Laboratory data

Experiments find that Re2O7 has a melting point of 301 °C.